composition	linear thermal expansion coefficient (lab-measured) [10⁻⁶/K]
Cu (commercial copper, 313 K)	16.78
Ca6Th4(SiO4)6O2 (along c, 573 K)	7.1
Si3N4 (ceramic, hot isostatically pressed, mean over range, 300 to 1260 K)	3.4
KMg3AlSi3O10(OH)2 (phlogopite, parallel to cleavage plane, in the basal plane, 273 to 373 K)	13.5
Al (273 to 673 K)	26.5
SiO2 (amorphous, typical value, 293 to 1273 K)	0.55
BaPrCoCuO6 (double perovskite, oxygen-deficient (O6-delta), linear over whole range, 298 to 1273 K)	15.2
MnO2 (P42/mnm, rutile (β), along a)	6.69
Dy (P63/mmc, hcp, 298 K)	9.9
La0.65Ce0.1Sr0.25Cr0.5Mn0.5O3 (in air, oxygen content 3-δ, 300 to 1790 K)	11.5
Os (in the basal plane, 800 K)	5.65
SiC (F-43m, 3C (β), 473 K)	3.8
Al2O3 (along c, 273 to 300 K)	5.31
LiAlSiO4 (ceramic, β-eucryptite, 99% dense, sintered with 3% Li2O-GeO2 glass, 293 to 1073 K)	1.2
Ru (polycrystal, 273 to 373 K)	6.7
Si (polycrystal, polysilicon)	2.8
Nb (Im-3m, bcc, 99.92% pure, 291 to 373 K)	7.1
SiC (ceramic, beta, sintered with B and C, near full density, 298 to 1273 K)	4.8
BN (polycrystal, pressed, parallel to pressing direction)	-0.46
Ca2Mg5Si8O22(OH)2 (C2/m, tremolite, mean from room temperature, along a*)	13.2
Y3Al5O12 (laser rod material)	8.2
Bi (trigonal)	13
Th (298.15 K)	12
Cs2CuCl3Br (powder, along c, 275 K)	41.2